Reported measurements

Q: What shear modulus has been measured for ZnTe (F-43m)?
A: 24 GPa.

Task: give the experimental result for Co2SiO4 (isotropic average, 700 K).
Answer: shear modulus 59 GPa